Measured properties

According to lab measurements, PbSeO4 (at 589 nm, least principal value) has a refractive index of 1.96.
In the laboratory, CaCO3 (R-3c, calcite, in the basal plane) shows a refractive index of 1.654.